In the laboratory, Al3Mg2 (polycrystal, β, 300 K) shows a thermal conductivity of 42 W/(m K).

In the laboratory, W (293 K) shows a thermal conductivity of 159 W/(m K).

In the laboratory, Sr0.99La0.01SnO3 (perovskite, 1073 K) shows a thermal conductivity of 3.6 W/(m K).

According to lab measurements, AlN (ceramic, sintered, density 3.24 g/cm3, 298 K) has a thermal conductivity of 176 W/(m K).

In the laboratory, Tl0.75Co4Sb11.25Sn0.75 (filled skutterudite, lattice part, 298 K) shows a thermal conductivity of 2.1 W/(m K).

In the laboratory, Pt0.442Rh0.558 (273 K) shows a thermal conductivity of 46 W/(m K).

According to lab measurements, Pb (99.73+% purity, 298 K) has a thermal conductivity of 35 W/(m K).

In the laboratory, AlN (film, 400 nm film, 83% N2/Ar, interface resistance separated) shows a thermal conductivity of 10 W/(m K).

According to lab measurements, NaCl (halite, 300 K) has a thermal conductivity of 5.8 W/(m K).

According to lab measurements, Cu (electronic grade) has a thermal conductivity of 400 W/(m K).

In the laboratory, SiO2 (quartz, along c, 509 K) shows a thermal conductivity of 6.4 W/(m K).

According to lab measurements, Cd (273 to 373 K) has a thermal conductivity of 92 W/(m K).

In the laboratory, Tc (P63/mmc, hcp, 300 K) shows a thermal conductivity of 51 W/(m K).

In the laboratory, NaF (crystal 607167J, 11 K) shows a thermal conductivity of 8570 W/(m K).

In the laboratory, GdCa4O(BO3)3 (along Z (dielectric axis), 525 K) shows a thermal conductivity of 1.8 W/(m K).

According to lab measurements, TiO2 (ceramic, 2% porosity, 300 K) has a thermal conductivity of 8.4 W/(m K).